Laboratory data

composition, source, Curie-Weiss temperature [K]
"Gd (P63/mmc, α, along c)", measured, 317
"PrOs4As12 (skutterudite, Curie-Weiss fit over 3.5-20 K)", measured, 0.44
"NdRu4As12 (Im-3, filled skutterudite, Curie-Weiss fit above 60 K)", measured, -38
"Ni0.9139Cu0.0777Si0.0084 (fcc, modified Curie-Weiss fit with Pauli term)", measured, 510
"EuO (Eu-rich, highest excess Eu of the sample series, fit above 200 K)", measured, 84
GdBe13, measured, 35
"Y3Fe5O12 (amorphous, flash evaporated)", measured, -523
Er1.63Ni21B6 (fit 50-400 K), measured, -6
Cr(NH3)4(H2O)SO4, measured, -8
Ce0.4Pr0.6Al2, measured, 11
"GeNi2O4 (Fd-3m, spinel, approximate, Curie-Weiss fit above 900 K)", measured, -200
"TbFe4As12 (Im-3, polycrystal, filled skutterudite, Curie-Weiss fit above 150 K)", measured, 16